{"formula": "GaAs ((100) substrate)", "source": "measured", "zone-centre TO phonon [cm⁻¹]": 268}
{"formula": "KF (Fm-3m, film, NaCl structure, 200 K)", "source": "measured", "zone-centre TO phonon [cm⁻¹]": 197.5}
{"formula": "NiO (Fm-3m, NaCl type)", "source": "measured", "zone-centre TO phonon [cm⁻¹]": 401}
{"formula": "CsBr (film, 298 K)", "source": "measured", "zone-centre TO phonon [cm⁻¹]": 73.5}
{"formula": "InSb", "source": "measured", "zone-centre TO phonon [cm⁻¹]": 185}
{"formula": "ZnO (P63mc, wurtzite, E1, bulk)", "source": "measured", "zone-centre TO phonon [cm⁻¹]": 410}
{"formula": "SiC (F-43m, 3C, 6 K)", "source": "measured", "zone-centre TO phonon [cm⁻¹]": 797.7}
{"formula": "GaN (film, wurtzite, E1)", "source": "measured", "zone-centre TO phonon [cm⁻¹]": 560}
{"formula": "AgI (β, A1, 80 K)", "source": "measured", "zone-centre TO phonon [cm⁻¹]": 106}
{"formula": "Si (single optical mode, no LO-TO splitting)", "source": "measured", "zone-centre TO phonon [cm⁻¹]": 519}
{"formula": "ZnSe (ZnS structure)", "source": "measured", "zone-centre TO phonon [cm⁻¹]": 207}
{"formula": "CaF2", "source": "measured", "zone-centre TO phonon [cm⁻¹]": 266}
{"formula": "EuO (Fm-3m)", "source": "measured", "zone-centre TO phonon [cm⁻¹]": 199.3}
{"formula": "ZnO (E1)", "source": "measured", "zone-centre TO phonon [cm⁻¹]": 407}
{"formula": "ZnS (F-43m, zincblende, 298 K)", "source": "measured", "zone-centre TO phonon [cm⁻¹]": 274}
{"formula": "ZrO2 (fluorite)", "source": "measured", "zone-centre TO phonon [cm⁻¹]": 354}
{"formula": "NaI (Fm-3m, NaCl structure, 100 K)", "source": "measured", "zone-centre TO phonon [cm⁻¹]": 120}
{"formula": "KBr (film, frequency of maximum absorption)", "source": "measured", "zone-centre TO phonon [cm⁻¹]": 113.3}
{"formula": "CsBr", "source": "measured", "zone-centre TO phonon [cm⁻¹]": 73.8}
{"formula": "InN (P63mc, film, wurtzite, A1, 298 K)", "source": "measured", "zone-centre TO phonon [cm⁻¹]": 448}
{"formula": "CdO (Fm-3m, NaCl type)", "source": "measured", "zone-centre TO phonon [cm⁻¹]": 270}
{"formula": "CsCl (Pm-3m, film, CsCl structure, 298 K)", "source": "measured", "zone-centre TO phonon [cm⁻¹]": 99.5}
{"formula": "Si (300 K)", "source": "measured", "zone-centre TO phonon [cm⁻¹]": 518}
{"formula": "GaN (F-43m, zincblende, 298 K)", "source": "measured", "zone-centre TO phonon [cm⁻¹]": 555}